Laboratory data

Task: give the experimental result for BeAlSiO4(OH) (euclase).
Answer: density 3 g/cm³

Q: What density has been measured for Mn7C3?
A: 7.4 g/cm³.